Measured properties

Q: What unit cell has been measured for Gd (P63/mmc, hcp, along a)?
A: a = 3.63 Å.

Q: What unit cell has been measured for Ti3ZnMnO8 (ordered spinel)?
A: a = 8.45 Å.

Task: give the experimental result for CaAl2Si2O8(H2O)4 (gismondine).
Answer: unit cell a = 10.03 Å

Q: What unit cell has been measured for ScP (Fm-3m, NaCl type)?
A: a = 5.31 Å.

Q: What unit cell has been measured for Pd7Se2 (twinned crystals)?
A: a = 9.46 Å, b = 5.35 Å, c = 5.5 Å.

Task: give the experimental result for U (Im-3m, γ, bcc, 1078 K).
Answer: unit cell a = 3.52 Å

Task: give the experimental result for NiAlFeO4 (spinel).
Answer: unit cell a = 8.2 Å

Q: What unit cell has been measured for PuZn2 (Fd-3m, Cu2Mg type, Pu-rich limit)?
A: a = 7.76 Å.